Experiments find that Ti (293 K) has a thermal conductivity of 16 W/(m K).
Experiment gives Al (commercial purity (2S), 298 K) a thermal conductivity of 222 W/(m K).